Reported measurements

ThSi (orthorhombic, 298 K) | measured | formation enthalpy -128 kJ/mol
NH4F (solid, 298 K) | measured | formation enthalpy -467 kJ/mol
NiS (298 K) | measured | formation enthalpy -94.2 kJ/mol
ZrSi2 (orthorhombic, 298 K) | measured | formation enthalpy -159.4 kJ/mol
VH0.5 (253 to 373 K) | measured | formation enthalpy -17.5 kJ/mol
SiO2 (quartz, 298 K) | measured | formation enthalpy -910.9 kJ/mol
Sn (Fd-3m, gray, relative to white tin, 298 K) | measured | formation enthalpy -2.09 kJ/mol
SeCl4 (298 K) | measured | formation enthalpy -183 kJ/mol
Fe2TiO4 (Fd-3m, spinel, 298 K) | measured | formation enthalpy -1501.2 kJ/mol
PuAl2 | measured | formation enthalpy -140 kJ/mol
Ba(OH)2 (298 K) | measured | formation enthalpy -941.4 kJ/mol
UAl3 (Pm-3m, L12, 298 K) | measured | formation enthalpy -108 kJ/mol
Nb2C (Mo2C type, hexagonal, 298 K) | measured | formation enthalpy -190 kJ/mol
Hg2I2 (yellow) | measured | formation enthalpy -121 kJ/mol
WBr3O | measured | formation enthalpy -527 kJ/mol
SiB6 | measured | formation enthalpy -117 kJ/mol
Hg2Cl2 (calomel, 298 K) | measured | formation enthalpy -265.22 kJ/mol
PtBr4 (298 K) | measured | formation enthalpy -140.7 kJ/mol
LaNi4Fe (P6/mmm, CaCu5 type, 298 K) | measured | formation enthalpy -129.7 kJ/mol
Na2O (α, 298 K) | measured | formation enthalpy -415.3 kJ/mol
RuS2 (cubic, 298 K) | measured | formation enthalpy -205.9 kJ/mol
AgBiSe2 (298 K) | measured | formation enthalpy -94.1 kJ/mol
Cu3SbS4 (298 K) | measured | formation enthalpy -200 kJ/mol
Y2O3 (cubic, 298 K) | measured | formation enthalpy -1905 kJ/mol